- ZrO2: density (measured) 5.64 g/cm³
- Mg (listed as specific gravity): density (measured) 1.74 g/cm³
- MgS2O6(H2O)6 (triclinic): density (measured) 1.666 g/cm³
- Ru (423 K): density (measured) 12.327 g/cm³
- CuFeS2 (I-42d, chalcopyrite): density (measured) 4.2 g/cm³
- Lu0.3Gd0.7AlO3 (Ce-doped): density (measured) 7.93 g/cm³
- PbBe2(PO4)2 (P21/c, hurlbutite type, calculated from X-ray cell): density (measured) 4.504 g/cm³
- BaAl2Fe10O19 (P63/mmc, powder, magnetoplumbite-type hexagonal, X-ray density, nominal composition): density (measured) 5.016 g/cm³
- Ti0.7V0.3C0.5H0.55 (fcc): density (measured) 4.685 g/cm³
- Na1.515EuGeS4 (calculated from X-ray cell): density (measured) 3.597 g/cm³
- NiAs2 (pararammelsbergite): density (measured) 7.25 g/cm³
- MnS (β): density (measured) 3.3 g/cm³
- SrFe12O19 (hexagonal ferrite): density (measured) 5.12 g/cm³
- Rh (cubic): density (measured) 12.5 g/cm³
- Lu2.25Y0.75Al5O12 (Pr-doped): density (measured) 6.2 g/cm³
- CoSbSe (marcasite type, 298 K): density (measured) 7.68 g/cm³